Experimental results

## BaZrO3 (5p3/2, C1s at 285.0 eV, for Ba)
Experimental results
core-level binding energy: 13.9 eV

## Nb2AsC (3d, for As)
Experimental results
core-level binding energy: 40.5 eV

## Fe16N2 (film, α'', 1s, fitted component in mixed α'/α'' film, for N)
Experimental results
core-level binding energy: 397.2 eV

## Bi2S3 (Pnma, polycrystal, 2p1/2; lightly CuCl2-doped sample, Bi at grain boundaries, for S)
Experimental results
core-level binding energy: 162.5 eV

## Co (3s, for Co)
Experimental results
core-level binding energy: 101 eV

## Cs (4p1/2, for Cs)
Experimental results
core-level binding energy: 173.4 eV

## TiO2 (P42/mnm, rutile, 2p3/2, Ti4+, for Ti)
Experimental results
core-level binding energy: 458.3 eV

## Co30Cr20Ni20Mo20Ti10 (film, 3d5/2, C 1s set to 284.6 eV, for Mo)
Experimental results
core-level binding energy: 227.59 eV

## Se (3p3/2, relative to valence band top, for Se)
Experimental results
core-level binding energy: 160.7 eV

## Te (M4 (3d3/2), for Te)
Experimental results
core-level binding energy: 582 eV

## Ga2O3 (O 1s, referenced to adventitious C 1s at 284.6 eV, for O)
Experimental results
core-level binding energy: 530.6 eV

## GaI3 (3p3/2, for Ga)
Experimental results
core-level binding energy: 106.8 eV

## Yb (Fm-3m, fcc, 5p3/2, for Yb)
Experimental results
core-level binding energy: 24.1 eV

## Cu (2p3/2, calibration reference line, for Cu)
Experimental results
core-level binding energy: 932.6 eV

## WO2 (4f7/2, for W)
Experimental results
core-level binding energy: 32.7 eV

## CuO (2p, for Cu)
Experimental results
core-level binding energy: 933.7 eV

## Ca1.97Sm0.03GaNbO6 (Pnma, powder, double perovskite, 3d5/2, C 1s referenced, for Sm)
Experimental results
core-level binding energy: 1083.5 eV

## Tm (4p1/2, for Tm)
Experimental results
core-level binding energy: 381 eV

## Cd (4p, for Cd)
Experimental results
core-level binding energy: 64 eV

## Eu (5p, doublet unresolved, for Eu)
Experimental results
core-level binding energy: 22 eV

## Fe16N2 (film, α'', 1s, single-crystal (001) film, for N)
Experimental results
core-level binding energy: 398.1 eV

## Eu (4d, for Eu)
Experimental results
core-level binding energy: 128.19 eV

## CoO (film, 2p3/2, thin interfacial oxide in Au/Co/MgO, Au 4f7/2 at 84 eV, for Co)
Experimental results
core-level binding energy: 779.84 eV

## LiNbO3 (Mo 3d5/2, Mo4+ dopant; 0.5 mol% Mo, 7.2 mol% Zn codoped, for Mo)
Experimental results
core-level binding energy: 229.3 eV